Another example is Ru2Si3 (orthorhombic), with a band gap of about 1.08 eV.

Zirconium monosilicide has no band gap: it is a metal.